Experimental results

According to lab measurements, Ho (hexagonal) has a density of 8.7947 g/cm³. According to lab measurements, ZnO (zincite) has a density of 5.606 g/cm³. In the laboratory, K2ZnO2 (Ibam, directly measured, not X-ray) shows a density of 3.36 g/cm³. According to lab measurements, Gd2GeO5 has a density of 7.07 g/cm³. In the laboratory, Pb (approximate average value, 277 K) shows a density of 11.34 g/cm³. In the laboratory, Ni(ClO4)2(H2O)6 (P6/mmm) shows a density of 2.25 g/cm³. According to lab measurements, LaI3 (orthorhombic, 298 K) has a density of 5.6 g/cm³. In the laboratory, Nd2S3 shows a density of 5.38 g/cm³.